{"formula": "Ba2NaNb5O15 (at 633 nm, orthorhombic, r13, low frequency (0 MHz))", "source": "experimental", "Pockels coefficient [pm/V]": 15}
{"formula": "K3Li2Nb5O15 (at 633 nm, r13, unclamped)", "source": "experimental", "Pockels coefficient [pm/V]": 8.9}
{"formula": "Sr0.61Ba0.39Nb2O6 (r42, unclamped)", "source": "experimental", "Pockels coefficient [pm/V]": 38}
{"formula": "LiTaO3 (at 633 nm, r13)", "source": "experimental", "Pockels coefficient [pm/V]": 8.4}